Measured properties

Task: give the experimental result for Na2Hg3Sn2S8 (tetragonal, calculated from X-ray cell).
Answer: density 5 g/cm³

Task: give the experimental result for Lu2O3 (Eu,Tb-doped).
Answer: density 9.4 g/cm³

Q: What density has been measured for Cu5.796Pd74.704Si19.5 (amorphous)?
A: 10 g/cm³.

Task: give the experimental result for SiO2 (high tridymite, high-temperature phase).
Answer: density 2.2 g/cm³

Task: give the experimental result for Ag3AsS3 (proustite, given as specific gravity).
Answer: density 5.5 g/cm³

Task: give the experimental result for Cs2CrO4.
Answer: density 4.2 g/cm³

Task: give the experimental result for Sr(Cr0.67U0.33)O3 (perovskite-type).
Answer: density 6.5 g/cm³

Q: What density has been measured for CaAl2Si7O18(H2O)7 (Fmmm, stellerite, calculated from X-ray cell)?
A: 2.1 g/cm³.